Values from experiment

Researchers measured Ba2CdCoGa2F14 (BaMnGaF7 type) and found that its monoclinic angle β is 91.31 °.
When KAlSi3O8 (orthoclase, monoclinic) is measured, the monoclinic angle β is 116.02 °.
When Sr(BrO3)2(H2O) is measured, the monoclinic angle β is 91.82 °.
When K2CrOH(CrO4)2 is measured, the monoclinic angle β is 114.08 °.
Researchers measured AmI2 (monoclinic EuI2 type) and found that its monoclinic angle β is 98.46 °.
Researchers measured AuAl (distorted MnP (B31) type) and found that its monoclinic angle β is 93.04 °.
When Ce6O11 (monoclinic, Pr6O11 type, composition not verified, 1173 K) is measured, the monoclinic angle β is 125.04 °.
Researchers measured Na5IO6 (monoclinic) and found that its monoclinic angle β is 111.54 °.
When Mn3As2 (slightly Mn-deficient, one Mn site 79.1% occupied) is measured, the monoclinic angle β is 107.79 °.
Researchers measured Ce3CaMg2Al2Si5O19(OH)2F (IMA No. 2002-025) and found that its monoclinic angle β is 94.58 °.
When Pd4.8P is measured, the monoclinic angle β is 95.63 °.
Researchers measured LiAlSi2O6 (spodumene) and found that its monoclinic angle β is 110.1 °.
Researchers measured Fe24Si4O43(OH)2 (powder, macaulayite, natural mineral, some Al for Fe) and found that its monoclinic angle β is 92 °.
Researchers measured InBr3 and found that its monoclinic angle β is 108.99 °.
Researchers measured TlAs5S8 (bernardite) and found that its monoclinic angle β is 91.27 °.
When Pb12.65Sb11.35S28.35Cl2.65 is measured, the monoclinic angle β is 96.34 °.